Values from experiment

- Cu (calorimetric, 17.17 K): Debye temperature (measured) 325 K
- WSi2 (Bloch-Grüneisen fit, current along given direction, along [001], resistivity): Debye temperature (measured) 613 K
- Li (Im-3m, b.c.c., 298 K): Debye temperature (measured) 448 K
- Au (value at absolute zero): Debye temperature (measured) 165 K
- Sn (β (white), 0 K): Debye temperature (measured) 196 K
- Hf2Rh (Ti2Ni type, as-cast, calorimetric): Debye temperature (measured) 176 K
- Ar (solid, fit at T near theta/2, calorimetric): Debye temperature (measured) 90 K
- Al (low-temperature limit, calorimetric): Debye temperature (measured) 433 K
- RbCl (near 0 K, from T^3 law, calorimetric): Debye temperature (measured) 165 K
- W2C: Debye temperature (measured) 330 K
- Ni (from low-temperature heat capacity, calorimetric): Debye temperature (measured) 450 K
- RbI (from low-temperature T^3 heat capacity, calorimetric): Debye temperature (measured) 103 K
- Ru: Debye temperature (measured) 530 K
- Ta: Debye temperature (measured) 240 K
- Nb3Al: Debye temperature (measured) 290 K
- NaCl0.885Br0.115 (Fm-3m, rock salt, from Hill-average sound velocities, elastic, 300 K): Debye temperature (measured) 287 K